Values from experiment

Experiments find that CrF2 (monoclinic, rutile-related) has a Néel temperature of 53 K. Experiment gives Ca2Fe2O5 (Pnma, powder, brownmillerite) a Néel temperature of 725 K. Experiments find that CrH0.84 has a Néel temperature of 66 K. Experiment gives Sr2IrO4 (I41/acd, canted antiferromagnet, onset of weak ferromagnetism) a Néel temperature of 240 K.